Values from experiment

[measured] C (diamond, third-law, heat capacities fitted to a universal curve, 298 K): standard entropy = 0.58 cal/(mol K)
[measured] YbC2 (298 K): standard entropy = 19.2 cal/(mol K)